Experiments find that SiO2 (at 116686 nm, quartz, in the basal plane) has a refractive index of 2.1209.

Experiments find that Si3N4 (amorphous, film, at 632.8 nm, LPCVD film, approximate value) has a refractive index of 2.

Experiments find that BiNi2OH(AsO4)2(H2O) (at 589 nm, least principal value) has a refractive index of 1.92.

Experiment gives ZrO2 (baddeleyite, mineral, biaxial) a refractive index of 2.19.